Experimental results

CaF2 (Fm-3m, (111) face, fluorite, bulk value) by measurement -> microindentation hardness 160 kgf/mm²
NbSi2 (P6222, ceramic, C40, 100 g load, hot-pressed) by measurement -> microindentation hardness 1050 kgf/mm²
ZnO (P63mc, (0001) face, wurtzite, Zn-terminated face) by measurement -> microindentation hardness 274 kgf/mm²
YGe2 by measurement -> microindentation hardness 540 kgf/mm²
CaSO4(H2O)2 (gypsum) by measurement -> microindentation hardness 36 kgf/mm²
TiN (face-centred cubic) by measurement -> microindentation hardness 1990 kgf/mm²
ScB2 (hexagonal) by measurement -> microindentation hardness 2630 kgf/mm²
CaCO3 (calcite) by measurement -> microindentation hardness 110 kgf/mm²
YC2 (tetragonal) by measurement -> microindentation hardness 700 kgf/mm²
YB6 (ceramic, load 100 g) by measurement -> microindentation hardness 2740 kgf/mm²
Cu4Al3 (intermetallic layer in Al-Cu diffusion couple) by measurement -> microindentation hardness 624 kgf/mm²
CuInTe2 (10 and 20 g loads) by measurement -> microindentation hardness 152 kgf/mm²